Reported measurements

compound, source, unit cell
CeTiO2N (orthorhombic perovskite), experimental, "a = 5.558 Å, b = 7.837 Å, c = 5.583 Å"
"FeB (FeB type, Pbnm setting)", experimental, "a = 4.061 Å, b = 5.506 Å, c = 2.952 Å"
NH4FeBP2O8(OH) (monoclinic), experimental, a = 9.393 Å
"GeSe0.65Te0.35 (hexagonal, 296 K)", experimental, "a = 3.834 Å, c = 15.73 Å"